composition	refractive index (experimental)
KAl3Si3O10(OH)2 (at 589 nm, muscovite, least principal value, 293 K)	1.5601
NaAlSi3O8 (at 589 nm, high albite, greatest principal value)	1.534
MgAlBO4 (at 589 nm, sinhalite, golden-brown natural gem, lowest values found, middle principal value)	1.697
TlBr0.457I0.543 (at 577 nm, 268 K)	2.6352
ZnTe (film, at 550 nm)	3.2
HIO3 (at 600 nm, α, axes in IRE convention, b = 7.7333 A, along b, 298 K)	1.9665
Be3Al2Si6O18 (at 589 nm, beryl, single tabulated index)	1.598
Ca3(PO4)2 (at 589 nm, whitlockite, natural crystal, minor Fe, Mg, Mn for Ca, along c)	1.626
Ca5(PO4)3F (at 589 nm, fluorapatite, hexagonal)	1.634
KH2AsO4 (I-42d, greatest principal value)	1.567
NH4Fe(SO4)2(H2O)12 (at 589 nm, cubic)	1.4854
H2Ca4Mg(AsO4)4(H2O)12 (at 589 nm, picropharmacolite, least principal value)	1.566
ZnTe (F-43m, at 570 nm, zincblende)	3.1
Ca2ZnSi2O7 (at 589 nm, middle principal value)	1.6735
GaSb	3.79
MgSO4(H2O)7 (at 589 nm, epsomite, anisotropic crystal)	1.4554
PtCl2Br2 (at 589 nm)	2.07
MgHPO4(H2O)3 (at 589 nm, newberyite, middle principal value)	1.518
Si (at 85106 nm)	3.4185
Ca3(SiO3OH)2(H2O)2 (at 589 nm, afwillite, middle principal value)	1.619
Si3N4 (amorphous, film, LPCVD, annealed about 1050 C)	2
La2O3 (film, at 550 nm)	1.95
C (diamond, average index)	2.43
SrSe (at 540 nm)	2.252
Cu2O (Pn-3m, at 589 nm, cuprite)	2.848
PbF2 (at 488 nm)	1.786
BaPt(CN)4(H2O)4 (at 589 nm, monoclinic, yellow, least principal value)	1.6704
FeSO4(H2O) (at 589 nm, least principal value)	1.591
CdSiO3 (at 589 nm, orthorhombic, only one index listed)	1.739
W (at 580 nm, thin-film databook value)	2.76
PbTe (film, typical average for coatings)	5.1
La2S3 (I-43d, at 550 nm, γ, Th3P4-defect structure)	2.8